Laboratory data

Researchers measured CuInS2 (at 1600 nm, along c, 298 K) and found that its refractive index is 2.6087.
Researchers measured Si (at 248 nm) and found that its refractive index is 1.57.
When CuF2(H2O)2 (C2/m, at 589 nm, monoclinic, middle principal value) is measured, the refractive index is 1.522.
When BaTiO3 (perovskite, optical) is measured, the refractive index is 2.4.
Researchers measured Nb (at 622 nm, bulk sample) and found that its refractive index is 2.52.
Researchers measured Na2Sr3Zr(CO3)6(H2O)3 (at 589 nm, weloganite, least principal value) and found that its refractive index is 1.558.
When NiPu(NO3)6(H2O)8 (at 589 nm, middle principal value) is measured, the refractive index is 1.576.
Researchers measured Al2O3 (R-3c, at 5577 nm, sapphire, in the basal plane, 297 K) and found that its refractive index is 1.5864.
When NiO (Fm-3m, NaCl type) is measured, the refractive index is 2.37.
When MoO3 is measured, the refractive index is 2.3.
When SiO2 (amorphous, at 470 nm) is measured, the refractive index is 1.462.
Researchers measured PbCO3 (at 589 nm, cerussite, middle principal value) and found that its refractive index is 2.074.
Researchers measured Y3Sc2Ga3O12 (Ia-3d, at 1060 nm, garnet, Cr,Nd-doped) and found that its refractive index is 1.926.
When LiYF4 (along c, 298 K) is measured, the refractive index is 1.47.
Researchers measured InAs (at 3444 nm, at the band-gap wavelength, 300 K) and found that its refractive index is 3.52.
Researchers measured CsI (at 589 nm) and found that its refractive index is 1.8.
Researchers measured Sr(NO3)2 (at 589.3 nm, 293 K) and found that its refractive index is 1.567.
When Se (amorphous, long-wavelength limit) is measured, the refractive index is 2.46.
Researchers measured Na3Sr(PO4)(CO3) (P21, at 589 nm, crawfordite, greatest principal value) and found that its refractive index is 1.565.
When Na0.071Ca0.926K0.003Al1.926Si2.074O8 (at 589 nm, anorthite, natural, least principal value) is measured, the refractive index is 1.574.
When CaF2 (fluorite) is measured, the refractive index is 1.4.
Researchers measured ZrSiO4 (I41/amd, at 589 nm, zircon, greatest principal value) and found that its refractive index is 1.99.
Researchers measured Mo (film, at 633 nm, sputtered 300 nm film) and found that its refractive index is 3.07.
Researchers measured NH4B5O8(H2O)4 (at 589 nm, least principal value) and found that its refractive index is 1.427.